GaP (A-centre, optical threshold energy, hole emission to valence band, for Cu) was studied experimentally, and its defect level above the valence band equals 0.5 eV.

Si (p-type Czochralski, for interstitial carbon-interstitial oxygen pair) was studied experimentally, and its defect level above the valence band equals 0.36 eV.

As measured, GaN (acceptor, one of five Zn levels, for Zn) is found to have a defect level above the valence band of 0.37 eV.

As measured, Si (bistable defect, one of two levels, for Au-Cu pair) is found to have a defect level above the valence band of 0.32 eV.

As measured, GaAs (acceptor, complex involving Si, for Si complex) is found to have a defect level above the valence band of 0.1 eV.

As measured, Ge (acceptor, VO -/0, for vacancy-oxygen (VO, A-centre)) is found to have a defect level above the valence band of 0.27 eV.

Si (donor, +/0 transition, for Cu) was studied experimentally, and its defect level above the valence band equals 0.24 eV.

As measured, Si (substitutional, one of two levels, charge states 0, -, 2-, for Zn) is found to have a defect level above the valence band of 0.617 eV.

As measured, CdTe (acceptor, probably Te site, for Sb) is found to have a defect level above the valence band of 0.262 eV.

KNbO3 (V_O 2+/+ shallow electron trap, electrochemically reduced crystals, for O vacancy) was studied experimentally, and its defect level above the valence band equals 3 eV.

As measured, Ge (acceptor, A- state, for Co) is found to have a defect level above the valence band of 0.25 eV.

Ge (second level, for Zn) was studied experimentally, and its defect level above the valence band equals 0.09 eV.

As measured, Si (Fd-3m, diamond, acceptor, for Al) is found to have a defect level above the valence band of 0.072 eV.

GaN (acceptor, -/0, Ga site, for Be) was studied experimentally, and its defect level above the valence band equals 0.113 eV.

As measured, GaAs (acceptor, second of two levels, for Li) is found to have a defect level above the valence band of 0.05 eV.

As measured, GaAs (acceptor, for Cu) is found to have a defect level above the valence band of 0.44 eV.